Experimental results

According to lab measurements, NH4Al(SO4)2(H2O)12 (tschernigite) has a melting point of 93.5 °C. According to lab measurements, ThCl4 (tetragonal) has a melting point of 770 °C.